Values from experiment

CuLa3SnSe7 (hexagonal, calculated from X-ray cell) was studied experimentally, and its density equals 6.1208 g/cm³.
As measured, Cu (initial density of shock sample) is found to have a density of 8.93 g/cm³.